compound & method & density [g/cm³] \\
\hline
Pb5S2I6 (monoclinic, calculated from lattice parameters) & experiment & 6.743 \\
Fe (high-purity iron, impurities below 0.05%) & experiment & 7.88 \\